Values from experiment

composition	melting point (measured) [°C]
SrSi2 (cubic)	1100